K10Sr44Nb102O304 (single domain, at 15 kHz, along c, 295 K) by measurement -> static permittivity 820
Ba3Sr2Ta4O15 (ceramic, at microwave frequency) by measurement -> static permittivity 34.3
Al2O3 (film, capacitor dielectric) by measurement -> static permittivity 9.6
KH2PO4 (tetragonal, low frequency, along c) by measurement -> static permittivity 21
C (diamond, at 1.6 MHz) by measurement -> static permittivity 5.68
BaTiO3 (parallel to polar axis, along c, 300 K) by measurement -> static permittivity 160
PbS (from measured phonon frequencies via Lyddane-Sachs-Teller relation, 298 K) by measurement -> static permittivity 175
BaTiO3 (commercial piezoelectric material) by measurement -> static permittivity 1700